Q: What unit cell has been measured for NaMnF4 (298 K)?
A: a = 5.748 Å, b = 4.892 Å, c = 5.736 Å.

Task: give the experimental result for Mn0.5Zn0.5Fe2O4 (Fd-3m, spinel).
Answer: unit cell a = 8.484 Å

Task: give the experimental result for Cu1.96S (djurleite, orthorhombic).
Answer: unit cell a = 15.71 Å, b = 13.56 Å, c = 26.84 Å

Q: What unit cell has been measured for Cu6GeWSe8 (polycrystal, hexagonal)?
A: a = 7.865 Å, c = 12.928 Å.

Task: give the experimental result for YB66 (Fm-3c).
Answer: unit cell a = 23.43 Å

Q: What unit cell has been measured for ZnS (hexagonal)?
A: a = 3.814 Å.

Task: give the experimental result for CaAl12O19 (hexagonal).
Answer: unit cell a = 5.54 Å, c = 21.82 Å

Task: give the experimental result for MnTi2O4 (Fd-3m, powder, spinel).
Answer: unit cell a = 8.6 Å

Task: give the experimental result for La0.6Ca0.4MnO3 (powder, cubic perovskite, doubled pseudo-cell, 67% of Mn as Mn4+, 298 K).
Answer: unit cell a = 7.612 Å

Q: What unit cell has been measured for Tl2Ba2Ca2Cu3O10 (Tl-2223, self-flux grown, nominal oxygen content)?
A: c = 35.74 Å.

Q: What unit cell has been measured for Co2SiO4 (olivine)?
A: a = 4.782 Å, b = 10.301 Å, c = 6.003 Å.

Task: give the experimental result for ThGe1.6 (distorted α-ThSi2 type).
Answer: unit cell a = 5.913 Å, b = 5.889 Å, c = 14.219 Å

Task: give the experimental result for TlErS2 (R-3m, alpha-NaFeO2 type).
Answer: unit cell a = 4.02 Å, c = 22.47 Å

Q: What unit cell has been measured for Mg6Si4O10(OH)8 (antigorite)?
A: a = 43.4 Å, b = 9.24 Å, c = 7.26 Å.

Task: give the experimental result for Pt5InP (tetragonal).
Answer: unit cell a = 3.93 Å, c = 6.95 Å

Q: What unit cell has been measured for Sb2O3 (valentinite)?
A: a = 4.91 Å, b = 12.46 Å, c = 5.41 Å.

Task: give the experimental result for Zr (Im-3m, β, bcc, high-temperature phase).
Answer: unit cell a = 3.61 Å

Task: give the experimental result for BaMnF5 (BaGaF5 type).
Answer: unit cell a = 14.115 Å, b = 5.811 Å, c = 4.881 Å

Task: give the experimental result for Mn(BH4)2 (P3112, powder, 298 K).
Answer: unit cell a = 10.435 Å, c = 10.835 Å

Q: What unit cell has been measured for Mn2GeO4 (δ, high-pressure form)?
A: a = 5.26 Å, b = 9.27 Å, c = 2.95 Å.

Task: give the experimental result for CuSnCrS4 (cubic).
Answer: unit cell a = 10.16 Å

Q: What unit cell has been measured for GaN (value matches cubic cell)?
A: a = 4.51 Å.

Task: give the experimental result for Sr0.7Nd0.3Al0.35Nb0.35Ga0.3O3 (cubic perovskite).
Answer: unit cell a = 3.879 Å

Q: What unit cell has been measured for AuCd (β')?
A: a = 4.76 Å, b = 3.15 Å, c = 4.86 Å.

Task: give the experimental result for Nd2O2S (P-3m1, powder).
Answer: unit cell a = 3.94 Å, c = 6.752 Å

Task: give the experimental result for Ni3Pb2S2 (rhombohedral (shandite)).
Answer: unit cell c = 13.579 Å

Task: give the experimental result for Hg0.8V0.2Ba2CuO4.3 (powder, 1201).
Answer: unit cell a = 3.886 Å, c = 9.338 Å

Task: give the experimental result for Al2TiO5 (powder, orthorhombic).
Answer: unit cell a = 3.594 Å

Task: give the experimental result for Ni21P6Sn2 (as-cast multiphase sample).
Answer: unit cell a = 11.117 Å

Q: What unit cell has been measured for Mg3Nd (probably Fe3Al type (D0_3), originally reported as B32 structure)?
A: a = 7.41 Å.

Q: What unit cell has been measured for Na6B18Se17 (293 K)?
A: a = 18.005 Å, b = 16.549 Å, c = 11.245 Å.

Q: What unit cell has been measured for SmInO3 (orthorhombic)?
A: a = 5.589 Å, b = 5.886 Å, c = 8.082 Å.